Measured properties

| formula | electronic permittivity, experimental |
|---|---|
| SrCl2 (Fm-3m, fluorite, 80 K) | 2.7 |
| Y3Fe5O12 (Ia-3d, garnet, approximate value) | 5 |
| RbI (Fm-3m, rock-salt, square of optical refractive index) | 2.63 |
| NaCl | 2.44 |
| C60 (film, fullerite, optical n squared extrapolated to zero frequency, 300 K) | 3.61 |
| AgGaSe2 (I-42d, along c, 300 K) | 6.11 |
| AgBr | 4.5 |
| InAs (300 K) | 12.25 |
| InP (optical dielectric constant) | 9.6 |
| InAs | 12.2 |
| AgCl (low temperature) | 3.97 |
| Pb0.8Sn0.2Te (Fm-3m, NaCl type, 77 K) | 42 |